Reported measurements

Q: What unit cell has been measured for LuIr3B2 (ErIr3B2 type)?
A: a = 5.394 Å, b = 9.354 Å, c = 3.08 Å.

Q: What unit cell has been measured for UCu3Cr2Al7 (polycrystal)?
A: a = 8.779 Å, c = 5.092 Å.

Task: give the experimental result for (NH4)2Na2Hg(P3O9)2.
Answer: unit cell a = 13.524 Å, b = 8.362 Å, c = 14.39 Å

Q: What unit cell has been measured for HfSe2 (octahedral coordination)?
A: a = 3.748 Å, c = 6.159 Å.

Task: give the experimental result for CeO2 (cubic).
Answer: unit cell a = 5.411 Å

Task: give the experimental result for NaAl(PO4)F (lacroixite, monoclinic).
Answer: unit cell c = 6.87 Å

Q: What unit cell has been measured for Li2Se (cF12)?
A: a = 6.01 Å.

Q: What unit cell has been measured for Fe3Al (small bcc-type subcell, half the ordered cubic cell edge)?
A: a = 2.896 Å.

Task: give the experimental result for IrSi3 (P63/mmc, Na3As type).
Answer: unit cell a = 4.35 Å, c = 6.61 Å

Task: give the experimental result for UFeAl (P-62m, Fe2P type, along a).
Answer: unit cell a = 6.672 Å

Q: What unit cell has been measured for TlMnBr3 (NH4CdCl3 type)?
A: a = 9.383 Å, b = 15.27 Å, c = 4.039 Å.

Task: give the experimental result for SmGeAl (I41/amd, α-ThSi2 type).
Answer: unit cell a = 4.188 Å, c = 14.52 Å

Task: give the experimental result for SiC (hexagonal, in-plane, (0001) substrate).
Answer: unit cell a = 3.08 Å

Task: give the experimental result for SrCdGeSe4 (orthorhombic).
Answer: unit cell a = 10.825 Å, b = 10.691 Å

Task: give the experimental result for Eu2O3 (cubic).
Answer: unit cell a = 10.868 Å

Task: give the experimental result for Mn2Sb2O7 (P3121, powder, pyrochlore-related).
Answer: unit cell a = 7.191 Å, c = 17.402 Å